Reported measurements

As measured, MgCO3 (at 589 nm, magnesite, uniaxial negative) is found to have a birefringence of 0.191. As measured, SiC (at 589 nm, moissanite, hexagonal) is found to have a birefringence of 0.046. As measured, SrSO4 (celestine) is found to have a birefringence of 0.01. K2U2O4(VO4)2(H2O)3 (at 589 nm, carnotite) was studied experimentally, and its birefringence equals 0.2. SiO2 (at 589 nm, cristobalite) was studied experimentally, and its birefringence equals 0.003. Be3Al2Si6O18 (beryl, flux-grown synthetic emerald, Cr-doped) was studied experimentally, and its birefringence equals 0.003. NaAlSiO4 (at 589 nm, carnegieite) was studied experimentally, and its birefringence equals 0.004. HgI2 (at 589 nm, tetragonal) was studied experimentally, and its birefringence equals 0.293. As measured, AgGaS2 (negative uniaxial) is found to have a birefringence of 0.053. As measured, Rb2Cu(SO4)2(H2O)6 (at 589 nm, monoclinic Tutton's salt) is found to have a birefringence of 0.015. CaAl2Si6O16(H2O)4 (at 589 nm, yugawaralite) was studied experimentally, and its birefringence equals 0.009. GaSe (approximate) was studied experimentally, and its birefringence equals 0.35. CaMg(CO3)2 (at 589 nm, dolomite) was studied experimentally, and its birefringence equals 0.18. As measured, KSrCO3F (P-62m, at 1062.6 nm) is found to have a birefringence of 0.1049. Zn3(PO4)2(H2O)4 (at 589 nm, hopeite, gamma minus alpha) was studied experimentally, and its birefringence equals 0.0115. As measured, Mg3Si4O10(OH)2 (talc, approximate value) is found to have a birefringence of 0.05. As measured, Al(OH)3 (at 589 nm, hydrargillite (gibbsite)) is found to have a birefringence of 0.023. CaMgSi2O6 (at 589 nm, diopside) was studied experimentally, and its birefringence equals 0.026. Pb3(CO3)2(OH)2 (lead white pigment) was studied experimentally, and its birefringence equals 0.15. As measured, Al2O3 (R-3c, corundum, synthetic gem) is found to have a birefringence of 0.008. As measured, K2SO4 (at 589 nm, arcanite) is found to have a birefringence of 0.004. Al2Si4O10(OH)2 (at 589 nm, pyrophyllite, monoclinic) was studied experimentally, and its birefringence equals 0.05. Mg(NH4)(PO4)(H2O)6 (at 589 nm, struvite) was studied experimentally, and its birefringence equals 0.009. As measured, GaSe (negative uniaxial) is found to have a birefringence of 0.373.